Values from experiment

- MgO (Fm-3m, at 3000 nm, periclase, polished surface): reflectance (experimental) 5 %
- SbAs (R-3m, at 400 nm, stibarsen, R2 of bireflectance pair, polished section): reflectance (experimental) 67.8 %
- Zn (at 441 nm, computed from measured optical constants): reflectance (experimental) 73 %
- Cu (film, at 10000 nm, freshly evaporated opaque film): reflectance (experimental) 98.9 %